Experimental results

composition	band gap (measured) [eV]
Tl3NbS4 (I-43m)	2.58
GaAs (direct, 90 K)	1.51
ZnS (buffer-layer material; chemical-bath films contain O and H)	3.8
LaMnO3	1.0
MnTe	1.3
NiO	3.8
CdTe (F-43m, zincblende, 300 K)	1.56
Ga0.5In0.5P (direct, random alloy)	1.91
Si (amorphous, film, hydrogenated (a-Si:H), glow discharge deposited from silane)	1.55
InAs (near room temperature)	0.33
EuCdGeSe4 (orthorhombic)	2.25
BN (cubic, uncertainty 0.5 eV, X-ray emission spectra)	6.0